compound	microindentation hardness (experimental) [kgf/mm²]
U (film, electrodeposited, fused fluoride bath)	230
UO2	600
FeSi2 (50 g load)	1074
TaC0.83 (100 g load, approximate composition, unconfirmed maximum)	2400
MnO(OH) (manganite, natural mineral, mean value)	410
Al2O3 (film, evaporated thick deposit, deposited at 1400 C, 298 K)	1000
WC (50 g load)	2400
NbN0.46 (hexagonal close-packed Nb2N, 50 g load)	1720